Experimental results

compound, source, shear modulus [GPa]
KAl3Si3O10(OH)2 (muscovite), measured, 31.6
"KCl (Fm-3m, rock salt, Hill average of single-crystal elastic constants, 298 K)", measured, 9.59
"MoSi2 (I4/mmm, tetragonal, about 95% dense, 5.966 g/cc, 298 K)", measured, 162.9
"CaCO3 (aragonite, isotropic polycrystalline average)", measured, 38.8
"Pd (Fm-3m, fcc, annealed, 298 K)", measured, 50
HfN (isotropic average), measured, 141
"La (P63/mmc, A3 (hexagonal))", measured, 14.91
TiB2 (isotropic average), measured, 263
Cr, measured, 115.4
MnO (500 K), measured, 64.4
"Ti3SiC2 (polycrystal, 298 K)", measured, 143.8
"CdS (polycrystal, hexagonal, isotropic average from single-crystal data, 293 K)", measured, 15
B (ceramic), measured, 201
CsCl, measured, 10.1
Ti3SiC2, measured, 139
"Ca3Al2(SiO4)3 (grossular garnet, 1000 K)", measured, 97.7
"KAlSi3O8 (orthoclase, literature value used as rock-model input)", measured, 24.2
"Be3Al2Si6O18 (beryl, 298 K)", measured, 78.8
"Fe0.92O (Fm-3m, wüstite, Hill average from single-crystal moduli, 298 K)", measured, 46.1
"Ti (polycrystal, alpha, commercially pure)", measured, 44.8
"Na2SO4 (thenardite, isotropic aggregate value, 298 K)", measured, 22.3
"Ho (polycrystal, 300 K)", measured, 30.1
"Al (polycrystal, Hill average of single-crystal elastic constants, 293.2 K)", measured, 25.9
"Fe2SiO4 (isotropic average, 700 K)", measured, 47.4